Measured properties

formula	unit cell (measured)
Zn2P2O7 (α, I2/c setting)	a = 20.068 Å, b = 8.259 Å, c = 9.099 Å
Gd2Fe23B3 (metastable cubic phase)	a = 14.11 Å
CaTa4O11 (P6322, powder)	a = 6.213 Å, c = 12.265 Å
CaAl2 (Fd-3m, MgCu2 type)	a = 8.035 Å